Laboratory data

formula, source, static permittivity
"Nd3Ga5O12 (ceramic, at 13.8 GHz)", measured, 12.37
"SiO2 (amorphous, fused quartz)", measured, 3.85
"Sr0.75Ba0.25Nb2O6 (tungsten bronze, along a)", measured, 500
PbTe (300 K), measured, 425
GaAs, measured, 12.83
"Pb0.6Ca0.4ZrO3 (ceramic, microwave frequency)", measured, 94
"Ba2EuTaO6 (ceramic, microwave frequency)", measured, 38.8
"CdS (6mm, constant stress, along c, 298 K)", measured, 10.38